Reported measurements

According to lab measurements, MgAl2O4 (at 470 nm, spinel, natural mineral) has a reflectance of 6.9 %. According to lab measurements, Ta (at 10000 nm, electron-beam melted, polished, rms roughness 0.19 um, 298 K) has a reflectance of 95 %.